Experimental results

formula	superconducting temperature (measured) [K]
YBa2Cu3O6.7 (approximate, oxygen-deficient, x about 0.3)	60
YBa2(Cu0.995Co0.005)3O7 (orthorhombic, zero resistance, approximate, d about 0)	90